Values from experiment

Experiments find that TiO2 (P42/mnm, rutile, 298 K) has a bulk modulus of 210 GPa.
Experiment gives Ir (polycrystal, 298 K) a bulk modulus of 370 GPa.
Experiment gives Zn (polycrystal, 293 K) a bulk modulus of 70 GPa.
Experiment gives Cs a bulk modulus of 2.3 GPa.
Experiment gives Fe (Im-3m, α (bcc), isothermal) a bulk modulus of 176 GPa.
Experiments find that Re (P63/mmc, hcp, isothermal, Birch-Murnaghan fit, 298 K) has a bulk modulus of 350 GPa.
Experiments find that InN (P63mc, wurtzite, adiabatic, derived from measured elastic constants, 300 K) has a bulk modulus of 140 GPa.
Experiment gives Ni (298 K) a bulk modulus of 179 GPa.
Experiment gives SnO2 (P42/mnm, cassiterite, rutile type, K' fixed at 4) a bulk modulus of 224 GPa.
Experiments find that H2O (hexagonal ice, adiabatic, Hill average from single-crystal elastic constants, 257 K) has a bulk modulus of 8.5 GPa.
Experiments find that Al (298 K) has a bulk modulus of 77 GPa.
Experiments find that Ba (Im-3m, bcc, annealed, 298 K) has a bulk modulus of 10 GPa.
Experiment gives Ca3Al2(SiO4)3 (Ia-3d, grossular garnet, adiabatic, 300 K) a bulk modulus of 168 GPa.
Experiments find that BaSe has a bulk modulus of 43 GPa.
Experiments find that Fe0.92O (Fm-3m, NaCl structure (B1), isothermal, hydrostatic in neon, pressure derivative fixed at 4, 298 K) has a bulk modulus of 147 GPa.
Experiment gives MgSiO3 (enstatite (orthopyroxene)) a bulk modulus of 106 GPa.
Experiment gives Sm0.20Y0.80S a bulk modulus of 80 GPa.
Experiments find that Si (300 K) has a bulk modulus of 99 GPa.
Experiment gives CaF2 (cubic) a bulk modulus of 83 GPa.
Experiments find that InP (F-43m, zincblende, 298 K) has a bulk modulus of 76 GPa.
Experiments find that BaTiO3 (tetragonal, Reuss value from single-crystal elastic constants, 298 K) has a bulk modulus of 168 GPa.
Experiment gives Mn3Al2Si3O12 (spessartine) a bulk modulus of 174 GPa.
Experiment gives Ti2SnC a bulk modulus of 152 GPa.
Experiments find that ZnS has a bulk modulus of 77 GPa.
Experiment gives TmSe0.32Te0.68 (isothermal) a bulk modulus of 37 GPa.
Experiment gives CaMgSi2O6 (diopside, isothermal) a bulk modulus of 113 GPa.
Experiments find that MgO (Fm-3m, rock salt, adiabatic, 293 K) has a bulk modulus of 163 GPa.
Experiments find that ScH3 (hexagonal (hcp metal sublattice), pressure derivative 2.6) has a bulk modulus of 103 GPa.
Experiment gives Lu (hcp) a bulk modulus of 48 GPa.
Experiments find that Mg2SiO4 (β-spinel, adiabatic) has a bulk modulus of 174 GPa.
Experiment gives Bi a bulk modulus of 30 GPa.
Experiment gives Mg0.06Fe0.94O (magnesiowüstite, isothermal, from equation-of-state fit) a bulk modulus of 155 GPa.